formula	density (measured) [g/cm³]
Al7N5O3 (21R, calculated from lattice parameters)	3.3
FePb3Sn4Sb2S14 (cylindrite)	5.5
Er2Si2O7 (powder, type C (monoclinic), 293 K)	5.8
Al2O3 (ceramic, purity above 99.9%)	4
Cu (technically pure, 298 K)	8.9
K2(UO2)(SO4)2(H2O)2 (292 K)	3.4
NaPO3 (soluble form of metaphosphate)	2.5
Re (hexagonal, 293 K)	21